Reported measurements

compound, source, unit cell
Cr2GaN (hexagonal), lab-measured, c = 12.77 Å
Pr2Ni3Ge5 (U2Co3Si5 type), lab-measured, "a = 9.812 Å, b = 11.832 Å, c = 5.912 Å"
"AmH2.34 (cubic, 300 K)", lab-measured, a = 5.341 Å
"Fe1.6Ga1.4O4 (Fd-3m, spinel)", lab-measured, a = 8.366 Å
"MgCuAl (P63/mmc, C36, MgNi2 type)", lab-measured, "a = 5.09 Å, c = 16.7 Å"
Pb3Bi2S6 (orthorhombic), lab-measured, "a = 4.116 Å, b = 13.571 Å, c = 20.679 Å"
Na5Al3F14 (K7_5), lab-measured, "a = 7.02 Å, c = 10.38 Å"
"Ba2CuO2(CO3) (polycrystal, C-1201, oxygen content not determined, nominal formula)", lab-measured, "a = 4.004 Å, c = 7.909 Å"
"NaBi3O4Br2 (I4/mmm, LiBi3O4Cl2 type)", lab-measured, "a = 3.933 Å, c = 12.58 Å"
"ErOOH (P-421m, tetragonal)", lab-measured, "a = 5.517 Å, c = 5.383 Å"
"NdCoO3 (perovskite, cubic or pseudocubic cell)", lab-measured, a = 3.777 Å
"ZnTe (cubic, 298 K)", lab-measured, a = 6.101 Å
BaAl2O4 (P6322), lab-measured, a = 10.44 Å
Mo2N (γ (L'1)), lab-measured, a = 4.17 Å
EuBi2S4 (orthorhombic), lab-measured, "a = 11.22 Å, b = 14.06 Å"
"Ca3Al2Si3O12 (Ia-3d, garnet, 298 K)", lab-measured, a = 11.851 Å